Values from experiment

formula & method & Seebeck coefficient [μV/K] \\
\hline
CuRh2Se4 (Fd-3m, spinel, 298 K) & experiment & 7.3 \\
Mo (1000 K) & experiment & 17.16 \\
Bi (along c, 273 K) & experiment & -110 \\
Bi (298 K) & experiment & -73.4 \\
Ca2CoO3(CoO2)1.62 (misfit layered cobaltite, undoped, metallic-like at 300 K, 300 K) & experiment & 120 \\
Na0.015Sn0.985Se (polycrystal, 2.1e+19 carriers per cm³, p-type, parallel to pressing direction, 773 K) & experiment & 298.8 \\
Ag (73 K) & experiment & 0.82 \\
Sb2Te3 (film, 3.6e+19 carriers per cm³, p-type, 61.2% Te, deposited at 220 C) & experiment & 133 \\
Ag6.5Sb6.5Ge37Te50 (1.2e+21 carriers per cm³, cubic, p-type, carrier density at 300 K, 720 K) & experiment & 160 \\
Pb0.98K0.02Te0.70Se0.25S0.05 (4.3e+19 carriers per cm³, p-type, K-doped, 298 K) & experiment & 51.401 \\
CeNiGeH1.6 (positive peak, approximate value, 125 K) & experiment & 38 \\
Al64Cu20Ru15Si1 (icosahedral quasicrystal, 298 K) & experiment & 50 \\
CeAl3 (approximate, 300 K) & experiment & 10 \\
Rh (273 K) & experiment & 1.7 \\
Ni0.76Al0.24 (1000 K) & experiment & -4.8 \\
Cu2SnTe3 (p-type, metallic, 298 K) & experiment & 30 \\